{"formula": "Fe (thermocouple wire, rounded value)", "source": "lab-measured", "resistivity [μΩ cm]": 10}
{"formula": "Cu0.9254Au0.0746 (400 K)", "source": "lab-measured", "resistivity [μΩ cm]": 5.99}
{"formula": "Cu0.938Pd0.062 (300 K)", "source": "lab-measured", "resistivity [μΩ cm]": 7.08}
{"formula": "Cu (fcc, electrical conductivity)", "source": "lab-measured", "resistivity [μΩ cm]": 1.75}
{"formula": "Cu0.879Au0.121 (273 K)", "source": "lab-measured", "resistivity [μΩ cm]": 7.12}